Researchers measured Ta2O5 (amorphous, film) and found that its static permittivity is 24.
Researchers measured S (described as non-crystalline, slowly varying field) and found that its static permittivity is 3.84.